How wide is the band gap in Cu2PbGeS4? It's around 1.55 eV.

CsGeB3O7 is an insulator. Its band gap is approximately 5.76 eV.